Experimental results

Experiments find that Y2Fe13.72Si0.28B (P42/mnm, 16k1 site, for Fe, 8 K) has an ordered moment of 1.7 μB.
Experiments find that NdNi4B (Imma, orthorhombic, for Nd, 1.6 K) has an ordered moment of 3.1 μB.
Experiments find that Gd2Ti2O7 (Fd-3m, pyrochlore, less ordered Gd sublattice (1/4 of sites), 4-k model, for Gd, 0.25 K) has an ordered moment of 1.9 μB.
Experiment gives Mn2SiO4 (Pnma, orthorhombic, for Mn, 4.2 K) an ordered moment of 5 μB.